Measured properties

Researchers measured Rh(NH3)6Cl3 (low-spin d6, only temperature-independent paramagnetism, for Rh, 90 K) and found that its effective paramagnetic moment is 0.16 μB. Researchers measured VI2 (P-3m1, CdI2 type, for V, 288 K) and found that its effective paramagnetic moment is 3.21 μB.